According to lab measurements, KBiO3 (diffuse reflectance) has an optical gap of 2.1 eV.